Laboratory data

compound & method & defect level above the valence band [eV] \\
\hline
Si (active (degraded) state, for boron-oxygen complex BsO2i) & experiment & 0.37 \\
SiC (6H, donor, D0/D+, for V) & experiment & 1.6 \\
GaAs (hole trap, donor-like, Cr3+/Cr4+ level of isolated Cr on Ga site, approximate, for Cr) & experiment & 0.5 \\
GaAs (acceptor, Ga site, for Zn) & experiment & 0.032 \\
Si (second level of CH complex, after proton implantation and annealing above 225 K, for carbon-hydrogen complex) & experiment & 0.29 \\
ZnS (singly charged activator (acceptor), for Ag) & experiment & 0.7 \\
InN (acceptor, for Mg) & experiment & 0.06 \\
AlN (deep acceptor, for Mn) & experiment & 2.6 \\
Si (donor, for Cu) & experiment & 0.41 \\
GaAs (F-43m, zincblende, acceptor, for Li) & experiment & 0.044 \\
SiC (6H, acceptor, for B) & experiment & 0.35 \\
Si (deep recombination level, for Pt) & experiment & 0.42 \\
Si (double acceptor level, optical threshold, for Zn, 80 K) & experiment & 0.58 \\
Ge (donor, +/0, substitutional, apparent activation energy, for Co) & experiment & 0.086 \\
Ge (acceptor, for B, 300 K) & experiment & 0.01 \\
ZnSe (acceptor, on Se site, first of two levels, for Sb) & experiment & 0.7 \\
SiC (acceptor, for Al) & experiment & 0.25 \\
Si (donor, irradiated bulk Si, for C interstitial-O interstitial pair) & experiment & 0.35 \\
SiC (P63mc, 6H, acceptor, for V) & experiment & 2.4 \\
Si (triple acceptor, first level, substitutional, for Cu) & experiment & 0.24 \\
GaAs (acceptor, for Au) & experiment & 0.4 \\
GaAs (acceptor, epitaxial material, for Ni) & experiment & 0.21 \\
InSb (F-43m, zincblende, acceptor, for Cr) & experiment & 0.07 \\
ZnSe (shallow acceptor, P-implanted, attributed to a complex center, for P) & experiment & 0.07 \\